Values from experiment

## Mg(NH4)2(SO4)2(H2O)6 (second principal value, monoclinic crystal)
Experimental results
static permittivity: 7.06

## CaTiO3 (ceramic)
Experimental results
static permittivity: 167

## Pb0.57Bi0.43Ti0.57Sc0.43O3 (perovskite, eps33 at constant stress)
Experimental results
static permittivity: 3000

## KTiOAsO4 (orthorhombic, eps33, constant stress, along Z)
Experimental results
static permittivity: 18

## Ba0.64Sr0.36TiO3 (ceramic, at 200 Hz, tape cast, near Curie temperature)
Experimental results
static permittivity: 4478

## KCl (sylvite)
Experimental results
static permittivity: 5.03

## BaTiO3 (tetragonal, in the basal plane, 298 K)
Experimental results
static permittivity: 2920

## BaTiO3 (along a, 298 K)
Experimental results
static permittivity: 4000

## NH4H2PO4 (low frequency, along c)
Experimental results
static permittivity: 14

## CsH3(SeO3)2 (at 100 kHz, along x2, 273 K)
Experimental results
static permittivity: 63

## AgBr
Experimental results
static permittivity: 13.1

## SiC (6H)
Experimental results
static permittivity: 9.3

## La2O3 (polycrystal, 298 K)
Experimental results
static permittivity: 20.8

## SiO2 (amorphous, fused silica, microwave frequencies)
Experimental results
static permittivity: 3.78

## Ba(Zn0.3333Nb0.6667)O3 (ceramic, microwave frequency)
Experimental results
static permittivity: 41

## TiO2 (film, gate dielectric on S-passivated InP, no post-metallization anneal)
Experimental results
static permittivity: 34

## S (at 1 kHz, along a, 298 K)
Experimental results
static permittivity: 3.75

## CaCO3 (at 0.2 MHz, 291 K)
Experimental results
static permittivity: 9.15

## CaGa0.5Ta0.5O3 (ceramic, microwave frequency)
Experimental results
static permittivity: 25

## NiNb2O6 (at 5-500 kHz, along a, 298 K)
Experimental results
static permittivity: 16

## Sr2Nb2O7 (component 33, at 1 kHz, along c, 298 K)
Experimental results
static permittivity: 43

## BaNd2Ti4O12 (ceramic, tungsten bronze type, microwave, at 5 GHz)
Experimental results
static permittivity: 84

## C (Fd-3m, diamond)
Experimental results
static permittivity: 5.66

## TiO2 (P42/mnm, rutile, low frequency, along c, 300 K)
Experimental results
static permittivity: 170

## Ba2Ti9O20 (ceramic, at 6.2 GHz, with 0.1 wt% MgO added)
Experimental results
static permittivity: 40.67

## SrLa4Ti4O15 (ceramic, microwave frequency)
Experimental results
static permittivity: 43.7

## SrNdGaO4 (ceramic, at microwave frequency)
Experimental results
static permittivity: 21.4

## ZnS (873 K)
Experimental results
static permittivity: 9.9

## BaTe2O6 (ceramic, microwave frequency)
Experimental results
static permittivity: 21

## CaAl2Si2O8 (powder, anorthite, 60 Hz, 250 mesh powder in liquid)
Experimental results
static permittivity: 7.05

## PbMoO4 (tetragonal, along c)
Experimental results
static permittivity: 40.6

## KNbO3 (film, at 1 MHz, approximate, polycrystalline lossy film on TiN/MgO)
Experimental results
static permittivity: 55